AgTlTe2 and TlPbI3 have band gaps of 0.6 and 2.3 eV, respectively.

Another example is Tl3SbS3, with a band gap of 1.8 eV.

For Tl7Sb2, the band gap is zero.

Tl3PS4 has a 2.2 eV band gap.

Consider Tl3TaS4, which has a band gap of 2.6 eV.